{"formula": "Ag (fcc, 293 K)", "source": "measured", "heat capacity [J/(mol K)]": 25.2}
{"formula": "Mn", "source": "measured", "heat capacity [J/(mol K)]": 26.7}
{"formula": "SiC (ceramic, direct-sintered, density 3.15 g/cm3, 298 K)", "source": "measured", "heat capacity [J/(mol K)]": 26.6}
{"formula": "CaSiO3 (298 K)", "source": "measured", "heat capacity [J/(mol K)]": 85.27}
{"formula": "PbO2 (298 K)", "source": "measured", "heat capacity [J/(mol K)]": 62.9}
{"formula": "Sn (292 to 372 K)", "source": "measured", "heat capacity [J/(mol K)]": 27.39}
{"formula": "TiS2 (A (low-temperature solid), 298 K)", "source": "measured", "heat capacity [J/(mol K)]": 67.91}
{"formula": "Te (298 K)", "source": "measured", "heat capacity [J/(mol K)]": 25.78}